Values from experiment

Al2SiO5 (Pnma, at 589 nm, sillimanite, mean over directions) by measurement -> refractive index 1.666